B12Sc
Band gap: 0 eV

La2CaB10O19
Band gap: 8.3 eV

CrB
Band gap: 0 eV

CaB6
Band gap: 1.0 eV